Experiment gives SiC (P63mc, 6H, 300 K) a hole mobility of 55 cm²/(V s).